Reported measurements

Q: What band gap has been measured for Ru2Ge3 (LT, thermal gap)?
A: 0.52 eV.

Q: What band gap has been measured for LaTiO3 (Pnma, orthorhombic perovskite, Mott gap)?
A: 0.2 eV.

Task: give the experimental result for GaAs (film, direct, PL peak energy, buffer layer, photoluminescence, 77 K).
Answer: band gap 1.51 eV

Task: give the experimental result for CuInTe2 (298 K).
Answer: band gap 1.02 eV